Experimental results

## Na2SeO3 (3p3/2, for Se)
Lab-measured results
core-level binding energy: 164.9 eV

## TiO2 (film, 2p3/2, Ti4+ component, C 1s at 285.0 eV, substoichiometric film, for Ti)
Lab-measured results
core-level binding energy: 458.6 eV

## Ag (3d5/2, Ni Fermi edge zero, for Ag)
Lab-measured results
core-level binding energy: 368.27 eV

## CoO (2p3/2, for Co)
Lab-measured results
core-level binding energy: 780.2 eV

## Pr (4d5/2, for Pr)
Lab-measured results
core-level binding energy: 115.1 eV

## Mn3O4 (2p3/2, for Mn)
Lab-measured results
core-level binding energy: 641 eV

## Na2SeO4 (Se 3p3/2, for Se)
Lab-measured results
core-level binding energy: 164.6 eV

## MoS2 (molybdenite, 2p3/2, nanosheets, for S)
Lab-measured results
core-level binding energy: 161.7 eV

## Pr2O3 (3d3/2, for Pr)
Lab-measured results
core-level binding energy: 951 eV

## SmFeO3 (powder, orthorhombic perovskite, 1s, lattice oxygen, for O)
Lab-measured results
core-level binding energy: 528.6 eV

## Ag (4p3/2, for Ag)
Lab-measured results
core-level binding energy: 56 eV

## Nb (2s, for Nb)
Lab-measured results
core-level binding energy: 2695.5 eV

## NiO (1s, lattice oxygen, C 1s reference at 284.6 eV, for O)
Lab-measured results
core-level binding energy: 529.4 eV

## Rh (3d5/2, higher-binding-energy of two surface/bulk components, for Rh)
Lab-measured results
core-level binding energy: 307.18 eV

## KCl (2s, for Cl)
Lab-measured results
core-level binding energy: 269.4 eV

## BaO (O 1s, average of database entries, for O)
Lab-measured results
core-level binding energy: 528.9 eV

## WO3 (film, 1s, lattice oxygen, electrodeposited, possibly partly hydrated, for O)
Lab-measured results
core-level binding energy: 530.22 eV

## GaN (film, Ga-N component of deconvolved Ga peak, line not named, for Ga)
Lab-measured results
core-level binding energy: 19.6 eV

## Tb2O3 (4s, for Tb)
Lab-measured results
core-level binding energy: 398 eV

## Y (3p3/2, for Y)
Lab-measured results
core-level binding energy: 299.3 eV

## GeO2 (Ge 2p, surface oxide on Ge-Sb-Te-based film, for Ge)
Lab-measured results
core-level binding energy: 1219.8 eV

## W (4d5/2, for W)
Lab-measured results
core-level binding energy: 244.2 eV

## Pt (4d5/2, for Pt)
Lab-measured results
core-level binding energy: 314.6 eV

## Si (amorphous, film, 2p3/2, relative to vacuum level, sputtered in situ, unhydrogenated, for Si)
Lab-measured results
core-level binding energy: 104.01 eV